Reported measurements

As measured, Y2Ba4Cu7O15 (Cmmm, approximate maximum value) is found to have a superconducting temperature of 90 K.
NbC0.2N0.8 was studied experimentally, and its superconducting temperature equals 18 K.